Measured properties

## SiO2 (tridymite, orthorhombic, pseudohexagonal cell)
Measured results
unit cell: a = 9.92 Å, c = 81.5 Å

## TiB (FeB type)
Measured results
unit cell: a = 6.112 Å, b = 3.054 Å, c = 4.56 Å

## HgSb4S8 (livingstonite, monoclinic cell)
Measured results
unit cell: b = 3.98 Å, c = 21.6 Å

## Sn2P2S6 (monoclinic, first modification)
Measured results
unit cell: a = 9.362 Å

## Al6Si2O13 (mullite, phase in sintered bauxite tailings, 1100-1200 C)
Measured results
unit cell: a = 7.538 Å, b = 7.681 Å, c = 2.879 Å

## Mn (γ, tetragonal, face-centred cell, Z = 4)
Measured results
unit cell: a = 3.764 Å

## WC (hexagonal)
Measured results
unit cell: c = 2.838 Å

## Ca10(PO4)6F2 (P63/m, fluorapatite)
Measured results
unit cell: a = 9.37 Å, c = 6.88 Å

## La5B2N6 (monoclinic)
Measured results
unit cell: a = 12.595 Å, b = 3.685 Å, c = 9.094 Å

## Tl0.5Pb0.5Sr2CaCu2O7
Measured results
unit cell: a = 3.802 Å, c = 12.107 Å

## Ca4Fe2Mn0.5Ti0.5O9 (layered brownmillerite, average structure, Amma setting)
Measured results
unit cell: a = 5.351 Å, b = 26.669 Å, c = 5.491 Å

## UIr2 (Fd-3m, C15)
Measured results
unit cell: a = 7.495 Å